Q: What elastic constant C44 has been measured for Cu0.83Zn0.17 (α)?
A: 71.5 GPa.

Task: give the experimental result for Sm3Ga5O12 (Ia-3d, garnet).
Answer: elastic constant C44 86 GPa